Values from experiment

BeAl2O4 (orthorhombic) | lab-measured | standard entropy 66 J/(mol K)
TaOCl3 (298 K) | lab-measured | standard entropy 177.4 J/(mol K)
Sb4O6 (cubic, 298 K) | lab-measured | standard entropy 265.3 J/(mol K)
Cr2FeO4 (298 K) | lab-measured | standard entropy 146 J/(mol K)
Cu(IO3)2 (298.15 K) | lab-measured | standard entropy 222 J/(mol K)
KAlSi3O8 (microcline, 298.15 K) | lab-measured | standard entropy 214 J/(mol K)
NiCO3 (298 K) | lab-measured | standard entropy 91.6 J/(mol K)
UO2Cl2 (Pnma, 298.15 K) | lab-measured | standard entropy 150.5 J/(mol K)